Reported measurements

[measured] AlSb (F-43m, zincblende, for Al-Sb): bond length = 2.657 Å